Values from experiment

Researchers measured Hf0.966Zr0.034TiO4 (ceramic, low-temperature form, slowly cooled from 1200 C) and found that its unit cell is a = 4.752 Å, b = 5.559 Å, c = 5.046 Å.
Researchers measured CuPb(SO4)(OH)2 (linarite) and found that its unit cell is a = 9.701 Å.
Researchers measured GdH3 (hexagonal (hcp metal sublattice)) and found that its unit cell is a = 3.75 Å, c = 6.69 Å.
When CsFe(SeO4)2(H2O)12 (Pa-3, α-alum, 15 K) is measured, the unit cell is a = 12.593 Å.
When Pr2PbSe4 (cubic) is measured, the unit cell is a = 8.996 Å.
Researchers measured YbBr3 (R-3, FeCl3 type) and found that its unit cell is a = 6.981 Å, c = 19.115 Å.
Researchers measured K3Lu(OB(OH)2)2(HOPO3)2 (trigonal) and found that its unit cell is a = 5.667 Å, c = 36.692 Å.
Researchers measured GaN (P63mc, wurtzite) and found that its unit cell is c = 5.187 Å.
When NbN (Fm-3m, δ, NaCl type, N-deficient, NbN0.88-NbN0.98) is measured, the unit cell is a = 4.388 Å.
When Li1.1PbTi2S5 (lithium-intercalated PbTi2S5, orthorhombic) is measured, the unit cell is a = 22.92 Å, b = 5.92 Å, c = 35.81 Å.
Researchers measured Ca (P63/mmc, γ, hcp, 733 K) and found that its unit cell is a = 3.99 Å, c = 6.53 Å.
Researchers measured Ac (Fm-3m, fcc) and found that its unit cell is a = 5.322 Å.
Researchers measured Li0.5Pb1.75GeS4 (cubic, 173 K) and found that its unit cell is a = 14.016 Å.
Researchers measured BaZn2Fe16O27 (P63/mmc, W-type) and found that its unit cell is c = 32.85 Å.
When Al3(OH)4(H2O)3(PO4)(PO3OH)(H2O) (afmite, triclinic) is measured, the unit cell is a = 7.386 Å, b = 7.716 Å, c = 11.345 Å.
Researchers measured CdY4S7 (Y5S7 type) and found that its unit cell is b = 3.83 Å.
When MnAs (pyrrhotite type, 293 K) is measured, the unit cell is a = 3.717 Å, c = 5.702 Å.
Researchers measured PuO2(IO3)2(H2O) (orthorhombic Pna2_1) and found that its unit cell is a = 7.32 Å, b = 11.636 Å, c = 9.473 Å.
Researchers measured WSi2 (I4/mmm, C11) and found that its unit cell is a = 3.211 Å, c = 7.868 Å.
When Al2O3 (χ) is measured, the unit cell is a = 5.544 Å.
Researchers measured CuS (hexagonal) and found that its unit cell is a = 3.808 Å, c = 16.463 Å.
Researchers measured Ag2HgGeS4 (orthorhombic) and found that its unit cell is c = 6.593 Å.
Researchers measured Na3AlF6 (α, cryolite) and found that its unit cell is a = 7.77 Å, b = 5.59 Å.
When TiFe2 (P63/mmc, MgZn2 type) is measured, the unit cell is a = 4.779 Å, c = 7.76 Å.
Researchers measured CeCo7.84Mn4.16 (I4/mmm, ThMn12 type, approximate composition, Mn-poor limit) and found that its unit cell is a = 8.47 Å, c = 4.73 Å.
Researchers measured SrBPO5 (trigonal) and found that its unit cell is c = 6.87 Å.
Researchers measured ZnFe2O4 and found that its unit cell is a = 8.441 Å.
When YNiGa2 (MgCuAl2 type) is measured, the unit cell is a = 4.131 Å, b = 10.05 Å, c = 6.62 Å.
When Lu2Ti2O7 (Fd-3m) is measured, the unit cell is a = 10.026 Å.
Researchers measured SiO2 (P63/mmc, high-tridymite, hexagonal) and found that its unit cell is a = 5.03 Å, c = 8.22 Å.
Researchers measured CsAg2I3 (orthorhombic) and found that its unit cell is a = 11.08 Å, b = 13.74 Å, c = 6.23 Å.
When Mg3Si2O5(OH)4 (orthochrysotile 2Orc1) is measured, the unit cell is a = 5.34 Å, b = 9.25 Å, c = 14.63 Å.